Measured properties

In the laboratory, Na5Cr3F14 (chiolite type) shows a Curie-Weiss temperature of -32 K.